{"formula": "TiN (δ, cubic, approximate, retained up to about 1900 K)", "source": "measured", "thermal conductivity [W/(m K)]": 29}
{"formula": "ZrO2 (ceramic, 1073 K)", "source": "measured", "thermal conductivity [W/(m K)]": 2.3}
{"formula": "KAlSi3O8 (orthoclase, k11 tensor component, 298 K)", "source": "measured", "thermal conductivity [W/(m K)]": 2.9}
{"formula": "BeO (ceramic, packaging ceramic, density 2.9 g/cm3)", "source": "measured", "thermal conductivity [W/(m K)]": 260}
{"formula": "Ag0.03Sn0.97Se (polycrystal, p-type, perpendicular to pressing direction, sample density 5.56 g/cm3, 850 K)", "source": "measured", "thermal conductivity [W/(m K)]": 0.68}
{"formula": "Sb (highest-purity specimen, 100 K)", "source": "measured", "thermal conductivity [W/(m K)]": 48}
{"formula": "Nb (273 K)", "source": "measured", "thermal conductivity [W/(m K)]": 51}
{"formula": "SiC", "source": "measured", "thermal conductivity [W/(m K)]": 185}
{"formula": "SiO2 (amorphous, vitreous silica, 373 K)", "source": "measured", "thermal conductivity [W/(m K)]": 1.5}
{"formula": "La0.18Y1.82O3 (ceramic, cubic, 573 K)", "source": "measured", "thermal conductivity [W/(m K)]": 4.28}
{"formula": "Ca3Co4O9 (polycrystal, undoped, approximate, 300 K)", "source": "measured", "thermal conductivity [W/(m K)]": 2}
{"formula": "C (Fd-3m, diamond, type I, 373 K)", "source": "measured", "thermal conductivity [W/(m K)]": 850}
{"formula": "AgSbSe2 (Fm-3m, rock-salt, approximate value, 300 K)", "source": "measured", "thermal conductivity [W/(m K)]": 0.4}
{"formula": "Sn (I41/amd, β, in the basal plane, 298 K)", "source": "measured", "thermal conductivity [W/(m K)]": 74}
{"formula": "Si0.7Ge0.3 (lattice part, typical solid solution, 300 K)", "source": "measured", "thermal conductivity [W/(m K)]": 10}
{"formula": "ZrN (Fm-3m, B1)", "source": "measured", "thermal conductivity [W/(m K)]": 20.52}